composition	formation enthalpy (measured) [kJ/mol]
MnS (298 K)	-213
CuO	-154.6
Cu6Sn5 (NiAs type)	-67.1
DyBr3 (hexagonal)	-777